Values from experiment

## As2Se3 (amorphous)
Experimental results
Vickers hardness: 156 kgf/mm²

## NbC0.87 (film, 50 g load)
Experimental results
Vickers hardness: 1930 kgf/mm²

## KBr (Fm-3m, NaCl type)
Experimental results
Vickers hardness: 10 kgf/mm²

## AlN (ceramic, commercial sintered ceramic, likely with Y2O3 sintering aid)
Experimental results
Vickers hardness: 1100 kgf/mm²